Laboratory data

formula	formation enthalpy (measured) [kJ/mol]
BaSe (powder, 298.15 K)	-378.7
KNO2 (298 K)	-370.2
Mg3Sb2 (P-3m1, La2O3 type (D5_2), 298 K)	-330
BeAl2O4 (orthorhombic, 298 K)	-2301.2